Values from experiment

Experiment gives TlClO4 (BaSO4 type, form stable below 266 C) a unit cell of a = 9.42 Å, b = 5.88 Å, c = 7.5 Å.
Experiments find that NbI4 (α) has a unit cell of a = 7.67 Å, b = 13.23 Å, c = 13.93 Å.
Experiments find that K1.33Mn8O16 (I4/m, hollandite type) has a unit cell of a = 9.866 Å, c = 2.872 Å.
Experiment gives NiTi (R phase, hexagonal axes) a unit cell of a = 7.358 Å, c = 5.285 Å.